Experiment gives SnTe a density of 6.47 g/cm³.
Experiments find that ZnS (synthetic) has a density of 4.06 g/cm³.
Experiment gives Rb (cubic, 170 K) a density of 1.58 g/cm³.
Experiments find that YAsO4 (I41/amd, chernovite, calculated from X-ray cell) has a density of 4.866 g/cm³.
Experiments find that MgFe2O4 (Fd-3m, spinel) has a density of 4.51 g/cm³.
Experiments find that ZnTe (cubic, 298 K) has a density of 5.636 g/cm³.
Experiment gives XeF4 (P21/c, monoclinic, from unit cell) a density of 4.04 g/cm³.
Experiment gives Al2Si2O5(OH)4 (kaolinite, calculated from unit cell dimensions) a density of 2.5991 g/cm³.
Experiment gives PuS (Fm-3m, NaCl type, from X-ray cell) a density of 10.6 g/cm³.
Experiments find that Ag1.55Cu0.45S (jalpaite (III), tetragonal, 298 K) has a density of 6.8455 g/cm³.
Experiments find that YB4 has a density of 4.36 g/cm³.
Experiments find that Cu (specific gravity of mineral) has a density of 8.9 g/cm³.